Values from experiment

## MgAl2O4 (Fd-3m, ceramic, spinel, 298 K)
Measured results
thermal conductivity: 18 W/(m K)

## BN (ceramic, hot-pressed, perpendicular orientation, 573 K)
Measured results
thermal conductivity: 28.7 W/(m K)

## TiN (773 K)
Measured results
thermal conductivity: 23 W/(m K)

## C (graphite, Canadian natural graphite, read from curve, in the basal plane, 350 K)
Measured results
thermal conductivity: 418.4 W/(m K)

## C (diamond, 298 K)
Measured results
thermal conductivity: 2310 W/(m K)

## Ag (smoothed by polynomial fit in temperature, 298 K)
Measured results
thermal conductivity: 428.23 W/(m K)

## Al2O3 (ceramic, commercial 99.7% alumina)
Measured results
thermal conductivity: 26 W/(m K)

## Al (99% purity, 293 K)
Measured results
thermal conductivity: 209 W/(m K)